{"formula": "Li7Sn3 (relative to BaSnO3, two other 2e sites, for Sn, 298 K)", "source": "lab-measured", "isomer shift [mm/s]": 2.09}
{"formula": "Sr0.95Ca0.05Fe0.5Co0.5O2.67 (cubic perovskite, against alpha-Fe, nucleogenic 57Fe on Co sites, doublet C' of three-doublet fit, for Fe, 298 K)", "source": "lab-measured", "isomer shift [mm/s]": 0.11}